Laboratory data

| composition | linear thermal expansion coefficient [10⁻⁶/K], experimental |
|---|---|
| Pt (99.99+% pure, 300 K) | 8.9 |
| Si (Fd-3m, diamond, 291 to 1273 K) | 3.72 |
| TiB2 (P6/mmm, AlB2 type) | 5.5 |
| As (R-3m, A7, along 40 deg to trigonal axis) | 28 |
| BaAl2Ti6O16 (ceramic, hollandite, 96% dense, 298 to 1000 K) | 8.3 |
| V2GeC (polycrystal, 211 MAX phase) | 9.4 |
| PbS (300 K) | 20.3 |
| MgAl2O4 | 7.45 |
| BN (hexagonal, graphite structure, in the basal plane, 293 K) | -2.8 |
| CsF (Fm-3m, NaCl structure, 250 K) | 33.6 |
| BeO (ceramic) | 7 |
| RbCl (Fm-3m, NaCl structure, 283 K) | 35.3 |
| Tl3AsSe3 (hexagonal, along a) | 28 |
| InSb (273 K) | 4.8 |
| Nb (291 to 673 K) | 7.42 |
| Te (in the basal plane, 450 K) | 31.9 |